TbB4 (P4/mbm, non-collinear, moments in the ab-plane) | measured | magnetic order antiferromagnetic
TmCuSi | measured | magnetic order ferromagnetic